{"formula": "La0.67Sr0.33MnO3", "source": "experimental", "work function [eV]": 4.96}
{"formula": "Ta (Im-3m, bcc)", "source": "experimental", "work function [eV]": 4.13}
{"formula": "CuInSe2 (I-42d, chalcopyrite)", "source": "experimental", "work function [eV]": 5.2}
{"formula": "Tb2O3 (effective work function, 1700 K)", "source": "experimental", "work function [eV]": 3.3}
{"formula": "Cr", "source": "experimental", "work function [eV]": 4.51}
{"formula": "Cs", "source": "experimental", "work function [eV]": 1.86}
{"formula": "Th (Richardson-Dushman fit)", "source": "experimental", "work function [eV]": 3.4}
{"formula": "BaS (apparent (Richardson) work function, depends on cathode activation)", "source": "experimental", "work function [eV]": 2.38}
{"formula": "Ba", "source": "experimental", "work function [eV]": 2.52}
{"formula": "Ta0.8Zr0.2C (polycrystal, effective work function for A = 120 A/cm2/K2, vacuum hot-pressed, 1800 K)", "source": "experimental", "work function [eV]": 4.01}
{"formula": "SnO2 (film, 20% Mg-doped, spin-coated)", "source": "experimental", "work function [eV]": 5.5}
{"formula": "Se (gray, listed as electronic, not thermal, work function)", "source": "experimental", "work function [eV]": 5.9}
{"formula": "Ga", "source": "experimental", "work function [eV]": 4.11}
{"formula": "Mo (Im-3m, (111) face, bcc)", "source": "experimental", "work function [eV]": 4.36}
{"formula": "Cr (average value)", "source": "experimental", "work function [eV]": 4.6}
{"formula": "Gd", "source": "experimental", "work function [eV]": 3.05}
{"formula": "Mo (Richardson constant A = 60 A/cm2/K2)", "source": "experimental", "work function [eV]": 4.44}
{"formula": "LaB6 ((100) face, effective work function, bulk B/La = 5.86, 1600 K)", "source": "experimental", "work function [eV]": 2.52}
{"formula": "Ag ((111) face, clean metal)", "source": "experimental", "work function [eV]": 4.76}
{"formula": "BaO (apparent (Richardson) work function)", "source": "experimental", "work function [eV]": 1.4}
{"formula": "SrB6", "source": "experimental", "work function [eV]": 2.7}
{"formula": "Ta (approximate mid-value of reported values)", "source": "experimental", "work function [eV]": 4.2}
{"formula": "Mo ((001) face)", "source": "experimental", "work function [eV]": 4.4}
{"formula": "Te (A8)", "source": "experimental", "work function [eV]": 4.76}